[measured] UBe13 (Fm-3c, NaZn13 type, from data above 200 K, for U): effective paramagnetic moment = 3 μB